Measured properties

## Ca5(SiO4)2(CO3) (P21/c, at 589 nm, spurrite, least principal value)
Measured results
refractive index: 1.638

## Sr2CoSi2O7 (at 589 nm, greatest principal value)
Measured results
refractive index: 1.6766

## AgCl (at 656 nm, chlorargyrite)
Measured results
refractive index: 2.047

## KAlSi3O8 (at 589 nm, sanidine (monoclinic, disordered), middle principal value)
Measured results
refractive index: 1.527

## BaAl2(PO4)2(OH)2 (P-1, at 589 nm, jagowerite, greatest principal value)
Measured results
refractive index: 1.71

## Li4SiO4 (P21/m, at 589 nm, least principal value)
Measured results
refractive index: 1.594

## Rb2Mn(SO4)2(H2O)6 (at 589.3 nm, greatest principal value, 298 K)
Measured results
refractive index: 1.4907

## Al2(SO4)3(H2O)16 (at 589 nm, alunogen, varies with water content, least principal value)
Measured results
refractive index: 1.475

## Ca4Al2(OH)12SO4(H2O)6 (at 589 nm, least principal value)
Measured results
refractive index: 1.488

## Al3(PO4)2(OH)3(H2O)5 (Pnma, at 589 nm, wavellite, least principal value)
Measured results
refractive index: 1.525

## AlVO4(H2O)3 (at 589 nm, steigerite, middle principal value)
Measured results
refractive index: 1.734

## CePO4 (at 589 nm, monazite)
Measured results
refractive index: 1.795

## Cu2O (Pn-3m, at 589 nm, cuprite)
Measured results
refractive index: 2.84

## SiO2 (at 589 nm, coesite, mean index)
Measured results
refractive index: 1.596

## Cd(ClO4)2(H2O)6 (at 589 nm, in the basal plane)
Measured results
refractive index: 1.489

## Gd4GeO8
Measured results
refractive index: 1.975

## ZnS (at 30.4 nm)
Measured results
refractive index: 0.93

## InSb (at 688.8 nm)
Measured results
refractive index: 4.909

## K2Al3H4(PO4)5(H2O)11 (at 589 nm, middle principal value)
Measured results
refractive index: 1.51

## Ca2MgSi2O7 (at 589 nm, akermanite, along c)
Measured results
refractive index: 1.64

## Ge (infrared, rounded)
Measured results
refractive index: 4

## Te (at 874 nm, hexagonal, along c)
Measured results
refractive index: 7.14

## PbO (P4/nmm, litharge)
Measured results
refractive index: 2.61

## LiTaO3 (at 633 nm, 3m, in the basal plane)
Measured results
refractive index: 2.176